| formula | hole mobility [cm²/(V s)], lab-measured |
|---|---|
| CdTe (purest material available, drift, 300 K) | 100 |